compound	diffusion prefactor D0 (lab-measured) [cm²/s]
MgO (for Ni)	1.8e-05
SiO2 (amorphous, film, for B)	0.0003
Al0.9777Si0.001Zn0.0213 (polycrystal, for Zn, 673 to 837 K)	0.26
Fe (Im-3m, α (bcc), for Cr)	2.5
Fe0.794Al0.206 (polycrystal, for Fe)	32
Pd0.9V0.1 (for T)	0.0034
Ta (below 198 K, for H)	2e-06
Fe0.942Si0.058 (for Fe, 1240 to 1689 K)	0.44
PbS (for Cu, 373 to 673 K)	0.005
Mo (for Cr, 1273 to 1423 K)	1.9
Si (for H, 1240 to 1480 K)	0.0094
Fe97Co3 (polycrystal, bcc, ferromagnetic, for Co, 903 to 1023 K)	9.17
V (bcc, low-temperature term of two-exponential fit, for V)	0.39
Ag (polycrystal, for Cr, 1023 to 1215 K)	3.29
GaAs (surface alloying, for Se)	3000
Co0.49Ni0.51 (polycrystal, paramagnetic region, for Co)	0.12
NaCl (for Au, 823 to 973 K)	0.2
W (Im-3m, bcc, for C)	0.012
Be (for H, 473 to 1273 K)	2.3e-07
Fe0.92Si0.08 (α, chemical diffusion, for Si, 1073 to 1673 K)	35
Fe (α, chemical interdiffusion, 1.1-1.2 mol% Mo, for Mo, 1203 to 1533 K)	3.47
Ni (Fm-3m, fcc, for H)	0.0052
Tl (P63/mmc, hcp, for Tl, along a, 423 to 499 K)	0.4
Nb0.54Ti0.46 (polycrystal, for Nb, 1473 to 2073 K)	0.08